| composition | unit cell, lab-measured |
|---|---|
| Mg1.04Fe1.94V0.02O4 (Fd-3m, ceramic, spinel, slowly cooled at 10 C/h) | a = 8.37 Å |